{"formula": "GeO2 (tetragonal)", "source": "measured", "unit cell": "a = 4.404 Å, c = 2.858 Å"}
{"formula": "Cs2Li3GaO4", "source": "measured", "unit cell": "a = 5.004 Å, b = 10.051 Å, c = 11.885 Å"}
{"formula": "AgErS2 (monoclinic AgYbS2 type)", "source": "measured", "unit cell": "a = 7.63 Å, b = 7.63 Å, c = 11.92 Å"}
{"formula": "Cu2CdGeSe4 (β, orthorhombic)", "source": "measured", "unit cell": "c = 6.597 Å"}
{"formula": "Na2HAsO4(H2O)7 (P21/n setting with a > c)", "source": "measured", "unit cell": "a = 10.659 Å, b = 11.011 Å, c = 9.394 Å"}
{"formula": "BaPd(CN)4(H2O)4", "source": "measured", "unit cell": "a = 11.98 Å, b = 13.83 Å, c = 6.73 Å"}
{"formula": "Ce (hexagonal)", "source": "measured", "unit cell": "a = 3.657 Å"}
{"formula": "Ta2O (orthorhombic)", "source": "measured", "unit cell": "a = 5.29 Å, c = 3.05 Å"}